## ZrSiO4 (at 589 nm, zircon, approximate, in the basal plane)
Measured results
refractive index: 1.923

## Ca3V10O28(H2O)16 (at 589 nm, least principal value)
Measured results
refractive index: 1.76

## SiO2 (amorphous, at 190 nm, fused silica, Corning 7940)
Measured results
refractive index: 1.566

## Gd2SiO5 (at 440 nm, Ce-activated)
Measured results
refractive index: 1.85

## CaMgSi2O6 (at 589 nm, diopside, least principal value)
Measured results
refractive index: 1.665

## SrSO4 (at 589 nm, orthorhombic, least principal value)
Measured results
refractive index: 1.6214

## MgFe4(SO4)6(OH)2(H2O)20 (at 589 nm, magnesiocopiapite, greatest principal value)
Measured results
refractive index: 1.575

## Mg(OH)2 (at 589 nm, brucite, greatest principal value)
Measured results
refractive index: 1.59

## Cr (at 775 nm)
Measured results
refractive index: 4.07

## Mg1.603Fe0.397SiO4 (Pnma, at 589 nm, olivine, natural crystal, Fe includes minor Mn, greatest principal value)
Measured results
refractive index: 1.7067

## Cs2Co(SO4)2(H2O)6 (at 589 nm, middle principal value, 298 K)
Measured results
refractive index: 1.5085

## As2S3 (at 671 nm, orpiment, Li light, middle principal value)
Measured results
refractive index: 2.81